When Mg2Al4Si5O18 (cordierite, 293 K) is measured, the thermal conductivity is 3 W/(m K).
Researchers measured Si3N4 (ceramic, commercial dense grade N600, 373 K) and found that its thermal conductivity is 18 W/(m K).
Researchers measured TiN (cubic, 1273 K) and found that its thermal conductivity is 27.7 W/(m K).
When LiH (98% pure, in hydrogen, 773 K) is measured, the thermal conductivity is 3.61 W/(m K).
Researchers measured Ti2AlC (ceramic, hexagonal MAX phase, 298 K) and found that its thermal conductivity is 46 W/(m K).
When Al6Si2O13 (ceramic, mullite, dense ceramic, 873 K) is measured, the thermal conductivity is 4.31 W/(m K).
When Ca0.95Yb0.05F2.05 (Fm-3m, ceramic, fluorite, 300 K) is measured, the thermal conductivity is 3.5 W/(m K).
When TiN (film, approximate, heater electrode in memory cell) is measured, the thermal conductivity is 8 W/(m K).
When Si (250 K) is measured, the thermal conductivity is 191 W/(m K).
When Rb (194 K) is measured, the thermal conductivity is 60 W/(m K).
Researchers measured Mg (800 K) and found that its thermal conductivity is 146 W/(m K).
When SrWO4 (I41/a, scheelite, along c) is measured, the thermal conductivity is 2.948 W/(m K).
When Tl2GeTe5 (total, approximate value) is measured, the thermal conductivity is 0.5 W/(m K).
Researchers measured CaAl2Si2O8 (P-1, anorthite) and found that its thermal conductivity is 1.54 W/(m K).
When Cu (293 K) is measured, the thermal conductivity is 370 W/(m K).
When Si3N4 (ceramic, β, sintered reaction-bonded, Y2O3-MgSiN2 additives, lower-purity Si powder, 98.9% dense) is measured, the thermal conductivity is 100.3 W/(m K).
Researchers measured Nb (polycrystal, annealed, 296 K) and found that its thermal conductivity is 53 W/(m K).
When Sn (I41/amd, β-Sn (white), 300 K) is measured, the thermal conductivity is 66.6 W/(m K).
Researchers measured W (194.7 K) and found that its thermal conductivity is 169 W/(m K).
When Si (approximate, at unspecified elevated temperature) is measured, the thermal conductivity is 83.1 W/(m K).
Researchers measured Ni (800 K) and found that its thermal conductivity is 67.4 W/(m K).
When MnSi (293 K) is measured, the thermal conductivity is 10 W/(m K).
When Bi0.5Sb1.5Te3 (along c, 298 K) is measured, the thermal conductivity is 0.9 W/(m K).
Researchers measured CoSb3 (Im-3, skutterudite, approximate value, 573 K) and found that its thermal conductivity is 3 W/(m K).